Experimental results

- USiSe (tetragonal): unit cell (experimental) a = 3.9 Å, c = 16.77 Å
- FeUC2: unit cell (experimental) a = 4.942 Å, c = 7.45 Å
- Si32C13N55 (film, α-Si3N4 type, nanocrystalline layer of film, film composition): unit cell (experimental) a = 7.82 Å, c = 5.73 Å
- Cu2GeTe3 (tetragonal): unit cell (experimental) a = 5.916 Å
- BiOI (P4/nmm, PbFCl type): unit cell (experimental) a = 3.985 Å, c = 9.129 Å
- BaSnF4 (P4/nmm, tetragonal): unit cell (experimental) a = 4.356 Å, c = 11.289 Å
- Pb2GeS4 (α, monoclinic): unit cell (experimental) b = 8.925 Å
- Tl2Ba2Ca2Cu3O10 (polycrystal, Tl-2223, in multiphase sample, Tl-rich start, annealed 875 C and 800 C in air): unit cell (experimental) a = 3.852 Å, c = 35.84 Å
- Ag8S2SiO4 (I41/amd): unit cell (experimental) a = 7.005 Å, c = 17.75 Å
- ZnCoMnO4 (spinel): unit cell (experimental) a = 8.25 Å
- TaNi2 (I4/mmm, powder, Cr2Al type): unit cell (experimental) a = 3.16 Å, c = 7.95 Å
- MnSO4(H2O) (kieserite type): unit cell (experimental) b = 7.663 Å
- CoFe2O4 (Fd-3m, ceramic, spinel): unit cell (experimental) a = 8.394 Å
- PrZn (Pm-3m, B2 (CsCl type)): unit cell (experimental) a = 3.67 Å
- Al2O3 (γ, tetragonal cell): unit cell (experimental) a = 5.62 Å
- CaTiO3 (perovskite, orthorhombic Pbnm): unit cell (experimental) a = 5.37 Å, b = 5.44 Å, c = 7.64 Å